Vanadium beryllide (VBe12) is a metal, with no bandgap.

NbBe12 has no bandgap: it is a metal.